Measured properties

Task: give the experimental result for Li (enthalpy of atomisation at 298 K, 298 K).
Answer: cohesive energy 159 kJ/mol

Task: give the experimental result for Si (standard atomisation enthalpy at 298 K, 298 K).
Answer: cohesive energy 456 kJ/mol